Reported measurements

Researchers measured WO2.90 and found that its density is 7.15 g/cm³.
Researchers measured MnCl2(H2O)4 (given as specific gravity) and found that its density is 2.01 g/cm³.
Researchers measured Fe3Al and found that its density is 6.53 g/cm³.
Researchers measured Cu2CdGeSe4 (Pmn21, wurtz-stannite, 300 K) and found that its density is 5.686 g/cm³.
When NH4Fe(SO4)2(H2O)12 (alum) is measured, the density is 1.719 g/cm³.
When BaF2(HF) is measured, the density is 4.603 g/cm³.
Researchers measured CuSeO3(H2O)2 (chalcomenite) and found that its density is 3.36 g/cm³.
When Cu5FeS4 (high-bornite, cubic, natural specimen, 413 K) is measured, the density is 5.008 g/cm³.
When VO (Fm-3m, rock-salt, 287 K) is measured, the density is 5.758 g/cm³.
When KNb2O5F (tetragonal bronze) is measured, the density is 4.28 g/cm³.
When Ca2MgSi2O7 (P-421m, akermanite) is measured, the density is 2.944 g/cm³.
When K2Na4Y2Si16O38(H2O)10 (P21/c, monteregianite-(Y)) is measured, the density is 2.41 g/cm³.
When Gd2O2S (Tb-doped scintillator) is measured, the density is 7.34 g/cm³.
When UB4 (P4/mbm, D1e, calculated from X-ray lattice constants) is measured, the density is 9.38 g/cm³.
When K2Ca(CO3)2 (fairchildite) is measured, the density is 2.44 g/cm³.
Researchers measured K2S3 and found that its density is 2.1 g/cm³.
When I (293 K) is measured, the density is 4.947 g/cm³.
Researchers measured K2.5Mg2.1Ca1.4Na0.3Al9.9Si26.5O72(H2O)28.03 (mazzite) and found that its density is 2.11 g/cm³.
Researchers measured BaCl2 (α) and found that its density is 3.856 g/cm³.
When KPtCl3(NH3)(H2O) (Cmc21) is measured, the density is 3.181 g/cm³.
Researchers measured Al (technically pure) and found that its density is 2.7 g/cm³.
Researchers measured H2O (P63/mmc, ice Ih, 233 K) and found that its density is 0.9228 g/cm³.
When Ca2ZnSi2O7 (P-421m, melilite, 298 K) is measured, the density is 3.357 g/cm³.
When (NH4)2Mn2(SO4)3 (P213, langbeinite type, 298 K) is measured, the density is 2.723 g/cm³.
Researchers measured WO3 and found that its density is 7.3 g/cm³.
Researchers measured HgTe (zincblende, 300 K) and found that its density is 8.1 g/cm³.
Researchers measured CaTiO3 (perovskite, mineral handbook value) and found that its density is 4 g/cm³.
Researchers measured BaCl2 (α, monoclinic, 297 K) and found that its density is 3.856 g/cm³.
Researchers measured SiO2 (P41212, low-cristobalite, from lattice constants) and found that its density is 2.32 g/cm³.
When Po (293 K) is measured, the density is 9.3 g/cm³.
When NH4Ga(SO4)2(H2O)12 (alum) is measured, the density is 1.78 g/cm³.
Researchers measured BeO (ceramic, true density) and found that its density is 3.03 g/cm³.